Measured properties

composition	superconducting temperature (experimental) [K]
Na0.1TaS2	4.4
Bi2Sr2Ca2Cu3O10 (ceramic, 2223, onset, Pb partly substituted for Bi)	115
KC8 (first-stage graphite intercalation compound)	0.15
La1.895Sr0.105CuO4 (86% 18O-substituted)	26.3
Bi2Sr2Ca3Cu4O12 (film, 2234, ideal formula given; layer-by-layer sputtered, postannealed in O2)	90
Ta34Nb33Hf8Zr14Ti11 (bcc, arc melted, nominal composition)	7.8
MoN (film, hexagonal, onset, maximum for dc sputtered films)	13.7
TiC (Fm-3m, rock salt)	1.1
Ti0.50Zr0.25Nb0.25 (quenched)	7.2
Nb3Ge (highest reported)	23
PbMo6S8	15
TlCa2Ba2Cu3O8	110